Laboratory data

When BiSeBr (Pnma, 298 K) is measured, the density is 6.94 g/cm³.
When CuAgSe (eucairite) is measured, the density is 7.7 g/cm³.